Values from experiment

formula	bond length (measured) [Å]
AmBi (Fm-3m, NaCl type (B1), for Am-Bi)	3.163
CuH10(AsO4)4 (P-1, shortest As-O, for As-O)	1.638
La0.5Ca0.5Mn0.9Cu0.1O3 (Pnma, powder, orthorhombic perovskite, mean of six octahedral bonds, nominal composition, for Mn-O, 300 K)	1.9439
Se (P21/c, α-Se8 (monoclinic), average within ring, for Se-Se, 293 K)	2.336
BaSbF5 (Pbcm, shortest, apical F, for Sb-F)	1.97
WAl4 (mC30, for W-Al)	2.53
P (black, for P-P)	2.228
Ce (for Ce-Ce, 298 K)	3.649
CsMnF4(H2O)2 (C2/c, shorter equatorial bond, for Mn-F)	1.846
CuGaS2 (I-42d, chalcopyrite, for Ga-S)	2.29
Zr0.76Y0.24O1.88 (cubic, for Zr-O)	2.16
ZnSe (P63mc, wurtzite, average over the four bonds, for Zn-Se)	2.453
Tl0.96Ba2NdCu2O6.96 (equatorial Cu-O(1), for Cu-O)	1.964
CuPbAsS3 (seligmannite, shortest, Pb(1) site, for Pb-S)	2.91
K4Nd(NCS)7(H2O)4 (C2/c, shorter of two distances, for Nd-O)	2.56
KNaPt(CN)4(H2O)3 (C2-N2, within cyanide, for C-N)	1.12